Reported measurements

Experiments find that Ag (fcc) has a Young's modulus of 75 GPa.